compound & method & unit cell \\
\hline
Be (Im-3m, β, bcc W type, high-temperature phase, stable above 1523 K) & experiment & a = 2.552 Å \\
Ca0.9Mg0.1CO3 (R-3c, calcite, magnesian calcite) & experiment & a = 4.941 Å, c = 16.864 Å \\
RbBa2SnS4Cl (monoclinic) & experiment & a = 9.883 Å, b = 8.806 Å, c = 12.437 Å \\
Fe3Si (Im-3m, W type) & experiment & a = 2.841 Å \\
AlAsO4 (trigonal, 1023 K) & experiment & a = 5.11 Å, c = 11.3 Å \\
NH4ClO3 (R3m, KBrO3 type) & experiment & a = 6.084 Å, c = 8.166 Å \\
TiFe (Pm-3m, B2 (CsCl type), composition approximately 50 at.% Fe) & experiment & a = 2.978 Å \\
SiB4 (rhombohedral) & experiment & a = 6.35 Å, c = 12.69 Å \\
La1.2Sr1.8Mn2O7 & experiment & a = 3.87 Å, c = 20.14 Å \\
Mn1.08Bi (quenched high-temperature phase (QHTP), orthorhombic, quenched, metastable) & experiment & a = 4.344 Å, b = 7.505 Å, c = 5.959 Å \\
Pb(Fe3(OH)6(SO4)2)2 (R-3m, plumbojarosite) & experiment & a = 7.306 Å, c = 33.675 Å \\
Bi3Rh (β, like Bi3Ni, orthorhombic) & experiment & a = 11.522 Å, b = 9.027 Å, c = 4.24 Å \\
Pb16Sb10S31 (orthorhombic) & experiment & a = 14.24 Å, b = 25.5 Å, c = 4.04 Å \\
Pr9K(SiO4)6O2 (P63/m, apatite type) & experiment & a = 9.647 Å \\
SiO2 (keatite) & experiment & a = 7.45 Å, c = 8.604 Å \\
FeO (rock-salt) & experiment & a = 4.31 Å \\
HoCrO3 (orthorhombic perovskite, Pnma) & experiment & a = 5.518 Å, b = 7.539 Å, c = 5.245 Å \\
Pt2Si (P-62m, β, Fe2P type) & experiment & a = 6.54 Å, c = 3.606 Å \\
Cr (α, cI2, 298 K) & experiment & a = 2.885 Å \\
Ba(Ho0.5Pa0.5)O3 (Fm-3m, (NH4)3FeF6 type ordered perovskite) & experiment & a = 8.73 Å \\
Cu2CdSiS4 (orthorhombic) & experiment & a = 7.609 Å \\
Ba8.00Ga16.67Sn28.61Sb0.72 (I-43m, type-VIII clathrate, Ga flux, 300 K) & experiment & a = 11.575 Å \\
KGe (cubic) & experiment & a = 12.78 Å \\
ZnIn2S4 (polytype XIIb) & experiment & c = 148.08 Å \\